[measured] GaN (chemically cleaned, air-exposed surface, with Fe): Schottky barrier for electrons = 0.85 eV
[measured] ZnS (β, n-type, with Au): Schottky barrier for electrons = 2.1 eV
[measured] GaAs ((100) face, n-type, chemically etched surface, with W, 300 K): Schottky barrier for electrons = 0.69 eV
[measured] GaAs ((100) face, n-type, clean surface, with Sn): Schottky barrier for electrons = 0.8 eV
[measured] SiO2 (amorphous, film, zero oxide field, with Cu): Schottky barrier for electrons = 3.8 eV
[measured] MoS2 (exfoliated flake, with Ti): Schottky barrier for electrons = 0.05 eV
[measured] ZnSe (vacuum-cleaved surface, with Mg, 298 K): Schottky barrier for electrons = 0.7 eV
[measured] CdTe (n-type; average where reported values spread, with Fe, 300 K): Schottky barrier for electrons = 0.78 eV
[measured] SiC (n-type, 6H and 15R polytypes, cleaved and etched surfaces, with Ag): Schottky barrier for electrons = 1.45 eV
[measured] SiC (P63mc, 6H, n-type, with Au): Schottky barrier for electrons = 1.32 eV
[measured] ZnO (film, (0001) face, N-doped, Zn-polar, grown at 400 C, ideality factor 3.2, with Au): Schottky barrier for electrons = 0.55 eV
[measured] GaAs (as deposited, unannealed, approximate value, with Pt): Schottky barrier for electrons = 0.9 eV